Laboratory data

When UN (298 K) is measured, the formation enthalpy is -69.5 kcal/mol. Researchers measured KH2AsO4 (298 K) and found that its formation enthalpy is -271.2 kcal/mol.